Values from experiment

compound, source, hole mobility [cm²/(V s)]
"InP (relatively pure samples, Hall, 300 K)", measured, 180
SiC (α), measured, 100
"Cd0.22Hg0.78Te (film, 1.4e+16 carriers per cm³, p-type, vacancy-doped by annealing, MBE layer, Hall, 77 K)", measured, 480
CdTe (298 K), measured, 50
"PbSe (highest reported, 300 K)", measured, 800
"CrSi2 (hexagonal, Hall, 300 K)", measured, 14
"GaAs0.99Sb0.01 (film, 1.8e+15 carriers per cm³, vapour-grown single-crystal epitaxial film, 300 K)", measured, 220
"CuInS2 (I-42d, chalcopyrite, approximate, p-type about 1 ohm cm, annealed in excess sulfur at 550 C, compensated)", measured, 20